When Cu (polycrystal, commercial copper pipe, annealed or hard-drawn, 298 to 573 K) is measured, the linear thermal expansion coefficient is 17.6 10⁻⁶/K.
Researchers measured Cr0.495V0.505 (well-annealed alloy, 50 wt% Cr, provisional values, 700 K) and found that its linear thermal expansion coefficient is 10.6 10⁻⁶/K.
Researchers measured ZnAl2O4 (spinel, 1073 K) and found that its linear thermal expansion coefficient is 8.7 10⁻⁶/K.
Researchers measured BaSO4 (barite, along b, 298 K) and found that its linear thermal expansion coefficient is 22.52 10⁻⁶/K.
When Nb (873 K) is measured, the linear thermal expansion coefficient is 7.56 10⁻⁶/K.
When SiO2 (quartz, in the basal plane) is measured, the linear thermal expansion coefficient is 14.8 10⁻⁶/K.
Researchers measured W (recommended value, 100 K) and found that its linear thermal expansion coefficient is 2.6 10⁻⁶/K.
When ZnF2 (P42/mnm, rutile, along c, 298 K) is measured, the linear thermal expansion coefficient is 11.5 10⁻⁶/K.
Researchers measured La0.3Sr0.7Ti0.55Co0.45O3 (Pm-3m, powder, cubic perovskite, includes chemical expansion from oxygen loss, 573 to 1173 K) and found that its linear thermal expansion coefficient is 23.6 10⁻⁶/K.
Researchers measured MgCO3 (R-3c, magnesite, along a) and found that its linear thermal expansion coefficient is 6.75 10⁻⁶/K.
Researchers measured Fe0.905Co0.095 (provisional evaluated values, well-annealed alloy, 10 wt% Co, 293 K) and found that its linear thermal expansion coefficient is 10.2 10⁻⁶/K.
Researchers measured Si3N4 (ceramic, β, mean up to this temperature) and found that its linear thermal expansion coefficient is 1.5 10⁻⁶/K.
When BaB2O4 (along a) is measured, the linear thermal expansion coefficient is 4 10⁻⁶/K.
When Y2O3 (473 K) is measured, the linear thermal expansion coefficient is 6.9 10⁻⁶/K.
When YVO4 (tetragonal, Nd-doped laser crystal, along a) is measured, the linear thermal expansion coefficient is 4.49 10⁻⁶/K.
When C (graphite, average, 298 to 1873 K) is measured, the linear thermal expansion coefficient is 3.34 10⁻⁶/K.
When Pd (1100 K) is measured, the linear thermal expansion coefficient is 17.4 10⁻⁶/K.
When Al2O3 (R-3c, ceramic, corundum, sintered, 273.15 to 1273.15 K) is measured, the linear thermal expansion coefficient is 8.15 10⁻⁶/K.
When Al (technical purity, 273 to 873 K) is measured, the linear thermal expansion coefficient is 28.2 10⁻⁶/K.
When Mg2Al4Si5O18 (cordierite, mean over a temperature range) is measured, the linear thermal expansion coefficient is 2.1 10⁻⁶/K.
When Al2TiO5 (ceramic, microcracked, sintered 2 h at 1600 C, 298 to 873 K) is measured, the linear thermal expansion coefficient is -1.84 10⁻⁶/K.
When Cr3C2 (orthorhombic) is measured, the linear thermal expansion coefficient is 10.3 10⁻⁶/K.
When Pd (fcc, 294 K) is measured, the linear thermal expansion coefficient is 11.5 10⁻⁶/K.
When H2O (ice I, along c, 193 to 213 K) is measured, the linear thermal expansion coefficient is 35 10⁻⁶/K.
When Se (P3121, α (trigonal, metallic), average coefficient above room temperature, in the basal plane) is measured, the linear thermal expansion coefficient is 75 10⁻⁶/K.
When CrOBr (FeOCl type, along b, 78 to 300 K) is measured, the linear thermal expansion coefficient is 20 10⁻⁶/K.
Researchers measured Si (film, average for polycrystalline thin film) and found that its linear thermal expansion coefficient is 2.6 10⁻⁶/K.
Researchers measured SiC (ceramic, pressureless sintered) and found that its linear thermal expansion coefficient is 4.5 10⁻⁶/K.
When Al2O3 (R-3c, α (corundum), in the basal plane) is measured, the linear thermal expansion coefficient is 5.366 10⁻⁶/K.
When SiO2 (quartz, in the basal plane, 223 to 298 K) is measured, the linear thermal expansion coefficient is 11.03 10⁻⁶/K.
When Th (Fm-3m, fcc, 293 K) is measured, the linear thermal expansion coefficient is 12.4 10⁻⁶/K.
Researchers measured KMg3AlSi3O10(OH)2 (phlogopite, 273 to 373 K) and found that its linear thermal expansion coefficient is 13.5 10⁻⁶/K.